Q: What bond length has been measured for LaB4 (P4/mbm, UB4 type, B(3)-B(3)', within octahedron, for B-B)?
A: 1.85 Å.

Task: give the experimental result for Mg (P63/mmc, hcp, for Mg-Mg, 298 K).
Answer: bond length 3.2 Å

Q: What bond length has been measured for Fe (Fm-3m, γ, fcc, for Fe-Fe, 1158 K)?
A: 2.58 Å.

Q: What bond length has been measured for BAs (zincblende, for B-As)?
A: 2.07 Å.

Q: What bond length has been measured for Zn4(OH)2(H2O)Si2O7 (mean Si-O distance in the silicate tetrahedra, for Si-O)?
A: 1.628 Å.

Task: give the experimental result for SiO2 (α-quartz, shorter of two Si-O distances, for Si-O).
Answer: bond length 1.597 Å

Task: give the experimental result for MnP4 (P-1, 2L triclinic, metal-metal distance, for Mn-Mn).
Answer: bond length 2.936 Å

Q: What bond length has been measured for VO2 (distorted rutile, shorter of two alternating V-V distances, for V-V, 298 K)?
A: 2.62 Å.

Task: give the experimental result for K2MnF5(H2O) (bridging F, long bond, for Mn-F).
Answer: bond length 2.072 Å

Q: What bond length has been measured for Cs8Mo30S32 (R-3, within Mo(2) triangle, for Mo-Mo)?
A: 2.669 Å.

Q: What bond length has been measured for Fe (Im-3m, δ (bcc), for Fe-Fe)?
A: 2.54 Å.

Task: give the experimental result for CdPd(CN)6 (Fm-3m, cubic face-centered, for Cd-N).
Answer: bond length 2.27 Å

Q: What bond length has been measured for NaYGeO4 (Pna21, γ-Ca2SiO4 type, shortest of several, for Na-O)?
A: 2.24 Å.

Task: give the experimental result for (NH4)2Ru(NO)Cl5 (Cl trans to NO, for Ru-Cl).
Answer: bond length 2.357 Å

Task: give the experimental result for Ag2H2P2O7 (Fddd, terminal P-O bond, for P-O).
Answer: bond length 1.49 Å

Q: What bond length has been measured for WO3 (WO3 type, for W-O)?
A: 1.83 Å.

Q: What bond length has been measured for Ba0.27Sr0.75Nb2O5.78 (P4bm, tetragonal tungsten bronze, shortest Nb(2)-O(5a) distance, for Nb-O, 298 K)?
A: 1.88 Å.

Q: What bond length has been measured for CoAsS (for Co-S)?
A: 2.26 Å.

Task: give the experimental result for Zr(SO4)2(H2O) (P-1, γ, S(2)-O(3), for S-O).
Answer: bond length 1.44 Å

Task: give the experimental result for P (white, within the molecule, for P-P).
Answer: bond length 2.21 Å

Q: What bond length has been measured for K3B3O6 (shorter of two B-O distances in B3O6 ring ion, for B-O)?
A: 1.331 Å.

Q: What bond length has been measured for U (complex, for U-U)?
A: 2.77 Å.

Q: What bond length has been measured for Th (Fm-3m, α, fcc (A1), for Th-Th, 293 K)?
A: 3.596 Å.

Q: What bond length has been measured for CuPd (Pm-3m, CsCl type, for Cu-Pd)?
A: 2.59 Å.